The energy gap in Tl3SbS3 amounts to around 1.8 eV. Cu2MgSn3S8 has an energy gap of 1.65 eV.